As measured, GaAs (substrate beneath GaAs/AlAs superlattice, 300 K) is found to have a zone-centre LO phonon of 291.7 cm⁻¹.
As measured, Cd0.8Mn0.2Te (CdTe-like mode, 298 K) is found to have a zone-centre LO phonon of 161 cm⁻¹.
NaBr (derived from TO frequency and measured dielectric constants) was studied experimentally, and its zone-centre LO phonon equals 207 cm⁻¹.
As measured, BeO (P63mc, bromellite, E1, in the basal plane) is found to have a zone-centre LO phonon of 1095 cm⁻¹.
As measured, GaN (P63mc, wurtzite, A1, 298 K) is found to have a zone-centre LO phonon of 733 cm⁻¹.
As measured, CdSe (P63mc, wurtzite, E1, in the basal plane, 298 K) is found to have a zone-centre LO phonon of 210 cm⁻¹.
As measured, InN (P63mc, film, wurtzite, polycrystalline film) is found to have a zone-centre LO phonon of 585 cm⁻¹.
As measured, CsI (Pm-3m, CsCl type) is found to have a zone-centre LO phonon of 85 cm⁻¹.
GaP (F-43m, zincblende, 20 K) was studied experimentally, and its zone-centre LO phonon equals 402 cm⁻¹.
As measured, HgTe (F-43m, zincblende, 300 K) is found to have a zone-centre LO phonon of 131 cm⁻¹.
As measured, KBr (low-temperature value where available) is found to have a zone-centre LO phonon of 168 cm⁻¹.
ZnTe (F-43m, zinc-blende, 80 K) was studied experimentally, and its zone-centre LO phonon equals 210 cm⁻¹.